| Crystal | Eg (eV) |
|---|---|
| Si2Sb2Te5 | 0.62 |
| Mg2Si | 0.78 |